Measured properties

## MnO2 (P42/mnm, polianite (rutile type))
Lab-measured results
density: 5.043 g/cm³